Table 4. Band gap of some solids
Material	E_g (eV)
Tl2Sn2S5	1.17
Tl2SnTe5	0.25